Reported measurements

compound, source, refractive index
"KNbO3 (orthorhombic mm2, greatest principal value)", experimental, 2.329
"CaB2Si2O8 (Pnma, at 589 nm, danburite, greatest principal value)", experimental, 1.636